Reported measurements

Lu (hcp) | experimental | Poisson's ratio 0.26
NaCl (treated as isotropic solid) | experimental | Poisson's ratio 0.25
SiC (approximate value, 298 K) | experimental | Poisson's ratio 0.14
SiC (ceramic, indicative value) | experimental | Poisson's ratio 0.17
Fe (298 K) | experimental | Poisson's ratio 0.3
Ti (high-purity (99.9%)) | experimental | Poisson's ratio 0.34
KCl (treated as isotropic solid) | experimental | Poisson's ratio 0.25
Ru (298 K) | experimental | Poisson's ratio 0.3
Mo (Im-3m, bcc, 298 K) | experimental | Poisson's ratio 0.32
PbS (polycrystal, cubic, 293 K) | experimental | Poisson's ratio 0.27
SiO2 (amorphous, fused quartz) | experimental | Poisson's ratio 0.16
Al2O3 (ceramic, dense sintered) | experimental | Poisson's ratio 0.25
TiO2 (P42/mnm, rutile, Hill average from single-crystal constants, 298 K) | experimental | Poisson's ratio 0.28
SiC (ceramic, hot-pressed, grade SiC-HPN) | experimental | Poisson's ratio 0.15
Be (polycrystal, 298 K) | experimental | Poisson's ratio 0.033
TiC0.91 (isotropic average from single-crystal stiffnesses, 298 K) | experimental | Poisson's ratio 0.19
Al2O3 (α) | experimental | Poisson's ratio 0.25
Al (99.99% purity, 293 K) | experimental | Poisson's ratio 0.34
SiO2 (amorphous, vitreous silica, under 100 ppm water, 473 K) | experimental | Poisson's ratio 0.17
W (Im-3m, bcc, 293 K) | experimental | Poisson's ratio 0.28
Pr (α) | experimental | Poisson's ratio 0.3
Cr (300 K) | experimental | Poisson's ratio 0.21
TiB2 (ceramic, 6.0 um grain size, density 4.46 g/cm3) | experimental | Poisson's ratio 0.1
Os | experimental | Poisson's ratio 0.25
SiO2 (amorphous, film, thermally grown oxide, guide value, 298 K) | experimental | Poisson's ratio 0.19
Lu2O3 (Ia-3, polycrystal, Mn2O3 type, 96% dense, 293 K) | experimental | Poisson's ratio 0.29
Al2O3 (R-3c, α (corundum), 293 K) | experimental | Poisson's ratio 0.22
W (-S12/S11, from single-crystal elastic constants, along [100], 298 K) | experimental | Poisson's ratio 0.28
Ca5(PO4)3OH (powder, apatite, natural mineral, isotropic compact, extrapolated from high pressure to full density) | experimental | Poisson's ratio 0.27
ZrO2 (ceramic, engineering ceramic) | experimental | Poisson's ratio 0.31
TiO2 (polycrystal, tetragonal, isotropic average from single-crystal data, 293 K) | experimental | Poisson's ratio 0.27
U (polycrystal, alpha, gamma extruded, 298 K) | experimental | Poisson's ratio 0.21